Values from experiment

- Ni2SiO4 (olivine, mean of 4 bonds, T site, for Si-O): bond length (measured) 1.6 Å
- Ti2Nb6Cl14O4 (mean, apical (outer) Cl ligand, for Nb-Cl): bond length (measured) 2.6 Å
- Rh (fcc, for Rh-Rh): bond length (measured) 2.7 Å
- Fe2F5(H2O)2 (Imma, Fe(II)-O of water, for Fe-O): bond length (measured) 2.1 Å
- K3AsS4 (for As-S): bond length (measured) 2.2 Å
- PdS (one of four inequivalent bonds, for Pd-S): bond length (measured) 2.3 Å
- RhSb2 (P21/c, arsenopyrite type, short metal-metal bond, for Rh-Rh, 298 K): bond length (measured) 3 Å
- Ca2P2O7 (α, average, terminal O, for P-O): bond length (measured) 1.5 Å
- SiP2O7 (AI, mean of six Si-O in SiO6 octahedron, third Si site of symmetry 1, for Si-O): bond length (measured) 1.8 Å
- Y3Al5O12 (Ia-3d, garnet, octahedral Al site, for Al-O): bond length (measured) 1.9 Å
- Ca1.47Eu0.03Si9Al2.91B0.09N16 (P31c, powder, α-SiAlON, shortest of seven Ca-N distances, site shared with 2% Eu, for Ca-N): bond length (measured) 2.4 Å
- PrOBr (P4/nmm, PbFCl type, for Pr-O): bond length (measured) 2.4 Å
- YB4 (P4/mbm, UB4 type, B(3)-B(3)', within octahedron, for B-B): bond length (measured) 1.8 Å
- RbH2PO4 (I-42d, tetragonal, for O-H, 298 K): bond length (measured) 1 Å
- CuS (P63/mmc, covellite, Cu(1) site, three bonds, for Cu-S): bond length (measured) 2.2 Å
- CaTe (Fm-3m, rock-salt, for Ca-Te): bond length (measured) 3.2 Å
- Ba2FeMoO6 (I4/mmm, tetragonal double perovskite, apical O1, two bonds, for Mo-O, 290 K): bond length (measured) 1.9 Å
- BaSn2.16Pb0.84 (P63/mmc, Ni3Sn type, M = mixed Sn/Pb site, shortest Ba-M distance, for Ba-M): bond length (measured) 3.6 Å
- ZnS (zincblende, for Zn-S): bond length (measured) 2.3 Å
- KAl2(Si3AlO10)(OH)2 (C2/c, muscovite, shortest K-O distance, for K-O, 298 K): bond length (measured) 2.8 Å
- Se(SCN)2 (for Se-S): bond length (measured) 2.2 Å
- Cu2Ca2Si3O10(H2O)2 (mean Si-O distance in the silicate tetrahedra, for Si-O): bond length (measured) 1.6 Å
- CuCl2 (monoclinic, in-plane bonds of CuCl4 chains, for Cu-Cl): bond length (measured) 2.3 Å
- Sr3Ir2O7 (orthorhombic Bbca, average in-plane bond, for Ir-O, in the basal plane): bond length (measured) 2 Å
- TiO2 (I41/amd, anatase, average over Ti-O bonds in bulk, for Ti-O): bond length (measured) 1.9 Å
- KTaO3 (perovskite, for K-Ta): bond length (measured) 3.5 Å
- La2CuO4 (within the CuO2 sheet, for Cu-O): bond length (measured) 1.9 Å
- BaSnO3 (Pm-3m, cubic perovskite, for Ba-O): bond length (measured) 2.9 Å
- CsNb4Cl11 (average of peripheral cluster bonds, for Nb-Nb): bond length (measured) 3 Å
- TeF6 (intramolecular bond in molecular crystal, for Te-F): bond length (measured) 1.8 Å
- CaH2 (Pnma, orthorhombic, for Ca-H): bond length (measured) 2.3 Å
- MgCO3 (R-3c, magnesite, natural crystal, uncorrected for riding motion, for C-O): bond length (measured) 1.3 Å